Measured properties

As measured, Si (N-doped Czochralski, Lo-Hi annealed, denuded zone in cross-section, 400 uN load) is found to have a nanoindentation hardness of 11.5 GPa.
YBa2Cu3O7 (orthorhombic, 10 mN load, Bridgman textured, oxygen content 7-x) was studied experimentally, and its nanoindentation hardness equals 11.2 GPa.
As measured, C (amorphous, film, amorphous carbon (a-C), cathodic arc film, 100 nm thick on Si, 0.2 mN peak load, 298 K) is found to have a nanoindentation hardness of 24 GPa.
Al (high purity, contact depth 8 um) was studied experimentally, and its nanoindentation hardness equals 0.2 GPa.
C (amorphous, film, a-C, sputter-deposited) was studied experimentally, and its nanoindentation hardness equals 13.6 GPa.
CrN (film, sputtered single-layer film on tungsten carbide, maximum value versus depth) was studied experimentally, and its nanoindentation hardness equals 21.4 GPa.
As measured, Bi2Se3 (film) is found to have a nanoindentation hardness of 1.8 GPa.
As measured, Fe6NiCoSiCrAlTi (film, bcc, laser clad coating) is found to have a nanoindentation hardness of 7.7 GPa.
As measured, Bi2Te3 (film, c-axis oriented, granular, deposited at 225 C) is found to have a nanoindentation hardness of 5.2 GPa.
As measured, C (amorphous, film, amorphous carbon (a-C), cathodic arc, 400 nm thick on Si) is found to have a nanoindentation hardness of 38 GPa.
NbC (50 mN load) was studied experimentally, and its nanoindentation hardness equals 31.3 GPa.
Si (298 K) was studied experimentally, and its nanoindentation hardness equals 12.5 GPa.
As measured, (Mo0.67Ho0.33)2AlC (approximate value) is found to have a nanoindentation hardness of 10 GPa.
As measured, Bi2Te3 (bulk) is found to have a nanoindentation hardness of 1.6 GPa.
Ta (433.6 K) was studied experimentally, and its nanoindentation hardness equals 1.03 GPa.
Si (polycrystal, annealed fluidized-bed granules) was studied experimentally, and its nanoindentation hardness equals 9.9 GPa.
Ti2AlC (film, cold-sprayed coating, powder 25-40 um) was studied experimentally, and its nanoindentation hardness equals 10.1 GPa.
Ta (film, 500 nm sputtered coating on stainless steel) was studied experimentally, and its nanoindentation hardness equals 8.3 GPa.
As measured, ZrO2 (film, monoclinic) is found to have a nanoindentation hardness of 18 GPa.
Ta2O5 (film, thin coating, possible substrate influence) was studied experimentally, and its nanoindentation hardness equals 8.4 GPa.
SrTiO3 ((100) face, unloading fit 20-95% of load, peak load 0.989 mN, depth 53 nm) was studied experimentally, and its nanoindentation hardness equals 13.2 GPa.
NbTaMoW (film) was studied experimentally, and its nanoindentation hardness equals 22.8 GPa.
Si (15 nm maximum depth, 206.4 uN peak load) was studied experimentally, and its nanoindentation hardness equals 8.45 GPa.
AlN (film, hexagonal (hcp-AlN), commercial AlN/Si template, 298 K) was studied experimentally, and its nanoindentation hardness equals 19.13 GPa.